formula, source, Pockels coefficient [pm/V]
"BaTiO3 (at 546 nm, tetragonal, r51 (= r42))", measured, 1640
KH2PO4 (r41), measured, 8.9
"LiNbO3 (r33, light polarised parallel to c)", measured, 31
"KH2PO4 (at 1000 nm, r63)", measured, -9
"LiTaO3 (point group 3m, r33, unclamped)", measured, 33
GaAs (at 1060 nm), measured, 1.2
"KH2PO4 (r63, unclamped, sign not determined)", measured, 9.4
"NH4H2PO4 (r41, magnitude only)", measured, 23
"LiTaO3 (rhombohedral, 3m, r33, clamped)", measured, 30
"LiNbO3 (R3c, r22, unclamped, light along x3, field along x1)", measured, 6.7
"LiNbO3 (rhombohedral, 3m, r13, clamped)", measured, 8.6
"LiNbO3 (at 3390 nm, trigonal 3m, r51, clamped)", measured, 23